Researchers measured K2SeO4 (at 486 nm, orthorhombic, least principal value) and found that its refractive index is 1.5. Researchers measured Fe3Al2(SiO4)3 (Ia-3d, at 589 nm, garnet, synthetic, anhydrous) and found that its refractive index is 1.8. When Na0.227Ca0.763K0.01Al1.763Si2.237O8 (at 589 nm, bytownite, natural, greatest principal value) is measured, the refractive index is 1.6. When HgS (at 1320 nm, trigonal, in the basal plane) is measured, the refractive index is 2.7.